{"formula": "W ((110) face, 400 g load, grown on a Pintsch wire)", "source": "experimental", "Vickers hardness [kgf/mm²]": 380}
{"formula": "Si3N4 (ceramic, pressureless sintered, 0.5 kg load)", "source": "experimental", "Vickers hardness [kgf/mm²]": 1460}